Laboratory data

Y2BaCu0.8Mg0.2O5 (ceramic, microwave frequency, cold isostatically pressed) was studied experimentally, and its static permittivity equals 10.

Al2O3 (ceramic, alumina, at 10 GHz, 298 K) was studied experimentally, and its static permittivity equals 9.8.

As measured, SiO2 (amorphous, fused quartz glass, at 1 MHz) is found to have a static permittivity of 3.8.

As measured, LiNbO3 (trigonal, clamped, in the basal plane) is found to have a static permittivity of 44.